Values from experiment

- Cu2ZnSnSe4 (approximate): melting point (experimental) 1078 K